Al2SiO5 (kyanite, Cr-bearing) by measurement -> density 3.67 g/cm³
NH4Fe(SO4)2 (298 K) by measurement -> density 2.5 g/cm³
LiIO3 (P6322, hexagonal) by measurement -> density 4.502 g/cm³
Ca16Al8(OH)54(CO3)(H2O)21 (hydrocalumite) by measurement -> density 2.15 g/cm³
H2O (ice Ic, 100 K) by measurement -> density 0.94 g/cm³
TlV(SO4)2(H2O)12 (cubic alum, 293 K) by measurement -> density 2.342 g/cm³
Nd3Fe24.5Cr4.5 (C2/m, powder) by measurement -> density 7.685 g/cm³
ThS2.5 (tetragonal) by measurement -> density 6.9 g/cm³
KBF4 (293 K) by measurement -> density 2.498 g/cm³
Fe2TeO6(H2O)3 (cuzticite, X-ray density) by measurement -> density 4.01 g/cm³
BN (F-43m, cubic) by measurement -> density 3.51 g/cm³
La2Si2O7 (type A (tetragonal)) by measurement -> density 5.15 g/cm³
SrTiO3 (printed as specific gravity) by measurement -> density 5.13 g/cm³
Ge5Sb2Te8 (Fm-3m, rock-salt type, cubic, calculated from X-ray cell, quenched metastable) by measurement -> density 6.34 g/cm³
AuCu (tetra-auricupride) by measurement -> density 15.03 g/cm³
Cu (electrolytic, hard-drawn, 293 K) by measurement -> density 8.9 g/cm³